Experiments find that K3MoCl6 (for Mo, 298 K) has an effective paramagnetic moment of 3.7 μB.
Experiments find that NdRu4Sb12 (Im-3, filled skutterudite, for Nd) has an effective paramagnetic moment of 3.45 μB.
Experiment gives CeOs2Si2 (for Ce) an effective paramagnetic moment of 0.98 μB.
Experiments find that Gd6Br7C2 (for Gd) has an effective paramagnetic moment of 7.92 μB.
Experiment gives Tb (polycrystal, for Tb) an effective paramagnetic moment of 9.85 μB.
Experiment gives CrHPO4(H2O)4 (for Cr, 295 K) an effective paramagnetic moment of 4.91 μB.
Experiments find that BiCr0.6Ga0.4O3 (R3c, for Cr, 150 to 400 K) has an effective paramagnetic moment of 3.839 μB.
Experiment gives MnAu4 (I4/m, Ni4Mo type, for Mn) an effective paramagnetic moment of 4.85 μB.